IrCr3 is a metallic conductor, and has no band gap.

NiCr2O4 exhibits a band gap of around 1.8 eV.